- Li0.2Co0.8O (average over Co/Li-O bonds, for Co-O): bond length (measured) 2.087 Å
- CaMgSi2O6 (C2/c, diopside, Si-O(1) bond, for Si-O): bond length (measured) 1.6 Å
- CeAl (CeAl type, oC16, for Al-Al): bond length (measured) 2.65 Å
- CsH3(SeO3)2 (P-1, phase I, Se(2)-O(5), for Se-O, 298 K): bond length (measured) 1.703 Å
- FeSO4 (Cmcm, NiSO4 type, mean of six in MeO6 octahedron, for Fe-O): bond length (measured) 2.144 Å
- Fe (Im-3m, bcc, for Fe-Fe, 298 K): bond length (measured) 2.48 Å
- Cu15Si4 (I-43d, D8_6 type, for Si-Cu): bond length (measured) 2.38 Å
- LaB6 (Pm-3m, CaB6 type, for La-B): bond length (measured) 3.051 Å